Reported measurements

composition & method & static permittivity \\
\hline
Zn2P2O7 (ceramic, α, microwave frequency, sintered at 875 C) & experiment & 7.5 \\
GdScO3 (orthorhombic, along b) & experiment & 19 \\
Ta2O5 (film, at 1-30 kHz, reactively sputtered film, 0.18 um thick) & experiment & 22 \\
Pb(Zn0.3333Nb0.6667)O3 (rhombohedral perovskite, constant stress, poled along measurement direction, along [111]) & experiment & 900 \\
GaN (wurtzite) & experiment & 8.9 \\
InSb (F-43m, zincblende) & experiment & 17 \\
NaCl (very low frequency, 293 K) & experiment & 5.9 \\
BaTiO3 (at 1 MHz) & experiment & 1200 \\
LaCl3 (hexagonal, along c, 82 K) & experiment & 9.56 \\
Sr3TaGa3Si2O14 (P321, langasite type, along a, 298 K) & experiment & 11.8 \\
SnSe (along c, 298 K) & experiment & 42 \\
GdFeO3 (orthoferrite, at 606 GHz, along b, 300 K) & experiment & 23.5 \\